Laboratory data

By experiment, one obtains for Mg2B2O5 (at 589 nm, suanite, biaxial crystal) a refractive index of 1.639.

By experiment, one obtains for (NH4)2Ca(SO4)2(H2O) (at 589 nm, koktaite) a refractive index of 1.532.

By experiment, one obtains for AgI (at 659 nm, β, along c, 298 K) a refractive index of 2.2.

Measurements on (NH4)2SiF6 (Fm-3m, at 589 nm, cryptohalite) yield a refractive index of 1.369.

By experiment, one obtains for Nd2O3 (at 589 nm, cation coordination 7, mean if anisotropic) a refractive index of 2.1.

By experiment, one obtains for MnTiO3 (R-3, at 589 nm, pyrophanite, in the basal plane) a refractive index of 2.48.

Measurements on Na2SO4(H2O)10 (at 589 nm, least principal value, 298 K) yield a refractive index of 1.394.

Measurements on Ca(GaO2)2 (at 589 nm, greatest principal value) yield a refractive index of 1.778.

By experiment, one obtains for CaSO4 (Cmcm, at 589 nm, anhydrite, natural mineral, middle principal value) a refractive index of 1.576.

Measurements on Au (at 1937.5 nm) yield a refractive index of 1.09.

Measurements on Na3AlF6 (film, visible light) yield a refractive index of 1.36.

Measurements on CaWO4 (I41/a, at 589 nm, scheelite, single value) yield a refractive index of 1.92.

Measurements on LiMn0.9Fe0.1PO4 (at 589 nm, lithiophilite, middle principal value) yield a refractive index of 1.673.

By experiment, one obtains for NaCa3(UO2)(CO3)3(SO4)F(H2O)4 (at 589 nm, dehydrated schröckingerite, dried 4 h at 75 C, greatest principal value) a refractive index of 1.582.

Measurements on SmCl3(H2O)6 (P2/c, at 589 nm, middle principal value) yield a refractive index of 1.569.

Measurements on CaSiO3 (at 589 nm, wollastonite, least principal value, 298 K) yield a refractive index of 1.616.

By experiment, one obtains for BaTiO3 (at 800 nm) a refractive index of 2.4.

By experiment, one obtains for Ca2Si3O8(H2O)2 (at 589 nm, gyrolite, greatest principal value) a refractive index of 1.549.

By experiment, one obtains for ZnSe (in the infrared) a refractive index of 2.44.

Measurements on Mn2Al12Si7O31(OH)6 (at 589 nm, davreuxite, least principal value) yield a refractive index of 1.668.

Measurements on FeAl2(PO4)2(OH)2(H2O)6 (at 589 nm, vauxite, least principal value) yield a refractive index of 1.551.

Measurements on KMg2B11O19(H2O)9 (at 589 nm, kaliborite, middle principal value) yield a refractive index of 1.527.

By experiment, one obtains for ZnS (below the gap) a refractive index of 2.26.

By experiment, one obtains for Al2O3 (at 1000 nm, sapphire, in the basal plane) a refractive index of 1.755.